Measured properties

formula	melting point (experimental) [°C]
ZnSiP2	1370
Al	659
KNO3	333
NiO (NaCl type)	1980
Cr (approximate)	1900
Li2SO4 (α (cubic))	870
Na2GeO3	1080
Zn(BrO3)2(H2O)6 (cubic)	100
SnI4	143
IF5	8
SrCl2 (cubic)	873
KPO3	810
W	3370
HfW2 (Fd-3m, cubic Laves (C15))	2650
Sb (R-3m, rhombohedral)	631
H2O (ice I)	0
Re3B (incongruent, approximate)	2150
YbBr3	956
Ag3AsS3 (R3c, proustite)	480
FeS	1200
KAlSi3O8 (orthoclase, incongruent, onset of melting)	1150
V2O5 (in air and O2)	674
LiCl (rock-salt)	610
Fe (commercially pure)	1540